Researchers measured Pu (polycrystal, body-centred tetragonal, 730 to 753 K) and found that its linear thermal expansion coefficient is -16 10⁻⁶/K.

Researchers measured Be (273 to 373 K) and found that its linear thermal expansion coefficient is 12 10⁻⁶/K.

Researchers measured Bi (along c, 298 K) and found that its linear thermal expansion coefficient is 17 10⁻⁶/K.

Researchers measured SiC (6H, in the basal plane) and found that its linear thermal expansion coefficient is 4.2 10⁻⁶/K.

When Mn is measured, the linear thermal expansion coefficient is 22 10⁻⁶/K.

When YBa2Cu3O7 (orthorhombic, oxygen content 7-delta, along c) is measured, the linear thermal expansion coefficient is 19 10⁻⁶/K.

Researchers measured Al2O3 (R-3c, corundum, 573 to 1273 K) and found that its linear thermal expansion coefficient is 8.8 10⁻⁶/K.

Researchers measured Ti (273 to 373 K) and found that its linear thermal expansion coefficient is 8.9 10⁻⁶/K.

When Mg (P63/mmc, hcp, 173 K) is measured, the linear thermal expansion coefficient is 22 10⁻⁶/K.

Researchers measured Pu (Fm-3m, δ, fcc, phase stable 315 to 457 C) and found that its linear thermal expansion coefficient is -8.6 10⁻⁶/K.

Researchers measured ZrV2O7 (Pa-3, ceramic, cubic, mean across superstructure-to-normal cubic transition, 298 to 423 K) and found that its linear thermal expansion coefficient is 39 10⁻⁶/K.

When ZnAl2O4 (ceramic) is measured, the linear thermal expansion coefficient is 8.7 10⁻⁶/K.